{"formula": "P (monolayer, phosphorene (black phosphorus), monolayer on SiO2/Si substrate, approximate)", "source": "lab-measured", "exciton binding energy [eV]": 0.3}
{"formula": "CdS (excitons A and B, 4.2 K)", "source": "lab-measured", "exciton binding energy [eV]": 0.028}
{"formula": "ZnO (P63mc, wurtzite, A exciton, vapor-grown)", "source": "lab-measured", "exciton binding energy [eV]": 0.0595}
{"formula": "ZnS (cubic)", "source": "lab-measured", "exciton binding energy [eV]": 0.036}
{"formula": "CdTe (n = 1 direct exciton)", "source": "lab-measured", "exciton binding energy [eV]": 0.011}
{"formula": "CdS (P63mc, wurtzite, A exciton, low temperature)", "source": "lab-measured", "exciton binding energy [eV]": 0.0294}
{"formula": "Ge (direct exciton at K = 0, approximate)", "source": "lab-measured", "exciton binding energy [eV]": 0.0015}
{"formula": "HgI2 (E perpendicular to c, 4.2 K)", "source": "lab-measured", "exciton binding energy [eV]": 0.029}
{"formula": "Xe (solid, n=1 Frenkel exciton)", "source": "lab-measured", "exciton binding energy [eV]": 1}
{"formula": "NaF (n=1 Frenkel exciton)", "source": "lab-measured", "exciton binding energy [eV]": 0.9}
{"formula": "ZnSe", "source": "lab-measured", "exciton binding energy [eV]": 0.018}